Reported measurements

Experiment gives AgInZn7S9 (solid solution of AgInS2 and ZnS) a band gap of 2.3 eV. Experiments find that Sn0.9In0.1S (nominal composition, 5 at% In, 298 K) has a band gap of 1.1 eV. Experiment gives Ga0.5In0.5P (CuPt-ordered alloy, smallest gap seen, 298 K) a band gap of 1.9 eV. Experiment gives GaAs (F-43m, zincblende, direct, 120 K) a band gap of 1.5 eV.